Experimental results

GdFeO3 (orthorhombic distorted perovskite, weak ferromagnetism of canted antiferromagnet, along c) | experimental | saturation magnetisation 0.0094 T
Ba4Zn1.6Co0.4Fe36O60 (U-type, 298 K) | experimental | saturation magnetisation 0.3405 T